Reported measurements

Researchers measured Sc5Rh4Si10 (Sc5Co4Si10 type, tetragonal) and found that its superconducting temperature is 8.5 K.
Researchers measured Mo6S6I2 (Chevrel phase, rhombohedral) and found that its superconducting temperature is 14 K.
When ErBaSrCu3O7 (Pmmm, multiphase sample, approximate maximum value) is measured, the superconducting temperature is 82 K.
Researchers measured Zr (film, sputtered with Xe) and found that its superconducting temperature is 4 K.
Researchers measured YBa2Cu2.94Zn0.06O6.83 (orthorhombic 1-2-3, onset) and found that its superconducting temperature is 66 K.
Researchers measured La2CuO4 (made in molten NaOH-KOH at 300 C in air; solid-state product not superconducting) and found that its superconducting temperature is 35 K.
When Nb3Ge is measured, the superconducting temperature is 21 K.
When Ti0.9Pt0.1 (bcc, as-cast) is measured, the superconducting temperature is 4.4 K.
When Nb3Rh0.9Os0.1 (Pm-3n, Cr3Si type) is measured, the superconducting temperature is 2.3 K.
When TlBa2Ca2Cu3O9 (film, Tl-1223, electrodeposited on Ag, oxygen content nominal) is measured, the superconducting temperature is 110 K.
Researchers measured Nb (after 2 MeV 4He irradiation, 1E17 per cm2) and found that its superconducting temperature is 9.1 K.
Researchers measured LaFeAsO0.842F0.158 (polycrystal) and found that its superconducting temperature is 7 K.